Experimental results

By experiment, one obtains for Sm2Ba0.1Sr0.9ZnO5 (ceramic, microwave frequency) a static permittivity of 24. By experiment, one obtains for Ni3B7O13I (component 11, along a, 260 K) a static permittivity of 14. Measurements on SrLaGa3O7 (microwave frequency, in the basal plane, 300 K) yield a static permittivity of 13. By experiment, one obtains for Ba2NaNb5O15 (point group mm2, along a) a static permittivity of 222.